Laboratory data

- Bi2BaSrNb2TiO12 (I4/mmm, Aurivillius, tetragonal): unit cell (measured) a = 3.922 Å, c = 33.664 Å
- NaHSi2O4(OH)2(H2O)2 (kanemite): unit cell (measured) a = 7.282 Å, b = 20.507 Å, c = 4.956 Å